Experimental results

## Fe0.5Ni0.5 (573 K)
Measured results
magnetic anisotropy constant: 0.0018 MJ/m³

## CoPt (L1_0, 298 K)
Measured results
magnetic anisotropy constant: 4.9 MJ/m³

## GdCo5 (P6/mmm, CaCu5 type)
Measured results
magnetic anisotropy constant: 4.6 MJ/m³

## (Gd0.95Tb0.05)24Fe76 (amorphous, film, uniaxial Ku, growth dependent)
Measured results
magnetic anisotropy constant: 0.035 MJ/m³